Laboratory data

composition, source, density [g/cm³]
"HfO2 (film, anodic passive film on the metal)", measured, 10
"Gd (hexagonal, 298 K)", measured, 7.9
Ti (fibre or wire), measured, 4.5
"KAl3(SO4)2(OH)6 (R-3m, alunite)", measured, 2.8
Pt0.823Ru0.177, measured, 20
"ZnTe (F-43m, zincblende, 300 K)", measured, 5.7
"Ca6(Al12Si18O60)(H2O)36 (cowlesite, natural, Superior, Arizona)", measured, 2.1
"CaC2O4(H2O) (P21/c, whewellite, X-ray density)", measured, 2.2
"KAlSi3O8 (orthoclase, specific gravity of mineral)", measured, 2.6
Cr11Ge8, measured, 7.4
"SiC (ceramic, hot-pressed, dense, <1% foreign phase)", measured, 3.2
"Al2Si2O5(OH)4 (Cc, nacrite, X-ray density, 298 K)", measured, 2.6
"K3Ga3Ge6.17Sn0.83Se20 (monoclinic, calculated from the X-ray cell)", measured, 4.2
"Ag2S (acanthite, 298 K)", measured, 7.2
NH4CaAsO4(H2O)6 (288 K), measured, 1.9
NaSb3F10 (P63), measured, 4.2
"Cu0.5Ni0.5Fe2O4 (Fd-3m, ceramic, spinel, X-ray density, 298 K)", measured, 5.4
"As2S2 (α realgar, listed as specific gravity)", measured, 3.5
PbFe12O19 (M-type hexaferrite), measured, 5.7
MgO, measured, 3.6
Zn3PI3 (disordered defect zincblende), measured, 4.9
"FeS2 (Pnnm, marcasite, at STP)", measured, 4.9
U (isotopically pure U-235 metal), measured, 19
Au (initial density of shock samples), measured, 19